Reported measurements

- Fe2O3 (maghemite, 298 K): magnetic order (measured) ferrimagnetic
- BiCr0.4Ga0.6O3 (R3c, canted, weak ferromagnetism): magnetic order (measured) antiferromagnetic
- HoBa2Cu3O7 (Ho sublattice): magnetic order (measured) antiferromagnetic
- LaMnO3 (A-type, layered): magnetic order (measured) antiferromagnetic